[experimental] CoSi2 (Fm-3m, C1 type, vacancy formation enthalpy): vacancy formation energy = 1.1 eV
[experimental] Nb (Im-3m, bcc): vacancy formation energy = 2.75 eV